Experimental results

## LiTaO3 (at 633 nm, r42, clamped (high frequency))
Experimental results
Pockels coefficient: 20 pm/V

## LiNbO3 (trigonal, r22)
Experimental results
Pockels coefficient: 7 pm/V

## Bi12TiO20 (sillenite, r41)
Experimental results
Pockels coefficient: 5.7 pm/V

## CdS (at 10600 nm, hexagonal 6mm, r33, unclamped)
Experimental results
Pockels coefficient: 2.8 pm/V

## Ba0.25Sr0.75Nb2O6 (tetragonal (4mm), r13, low frequency)
Experimental results
Pockels coefficient: 64 pm/V

## CdS (at 10600 nm, hexagonal (6mm), effective rc = r33 - (n1/n3)^3 r13, unclamped)
Experimental results
Pockels coefficient: 5.5 pm/V

## KH2PO4 (tetragonal (-42m), r41, low frequency (unclamped))
Experimental results
Pockels coefficient: 8.6 pm/V

## GaAs (at 1520 nm, r41)
Experimental results
Pockels coefficient: -1.5 pm/V

## LiIO3 (at 633 nm, hexagonal, r51)
Experimental results
Pockels coefficient: 3.3 pm/V

## Sr0.75Ba0.25Nb2O6 (at 633 nm, effective rc = r33-(n1/n3)^3 r13, clamped)
Experimental results
Pockels coefficient: 1090 pm/V

## CuBr (cubic, -43m, r41, unclamped)
Experimental results
Pockels coefficient: 0.85 pm/V

## Bi4Ge3O12 (at 632.8 nm, r41)
Experimental results
Pockels coefficient: 0.96 pm/V

## LiNbO3 (at 633 nm, r13, 298 K)
Experimental results
Pockels coefficient: 10 pm/V

## LiNbO3 (effective linear coefficient r_c)
Experimental results
Pockels coefficient: 20 pm/V

## LiNbO3 (at 633 nm, r51)
Experimental results
Pockels coefficient: 33 pm/V

## AgGaSe2 (at 1150 nm, r63, unclamped (low frequency), 298 K)
Experimental results
Pockels coefficient: 3.9 pm/V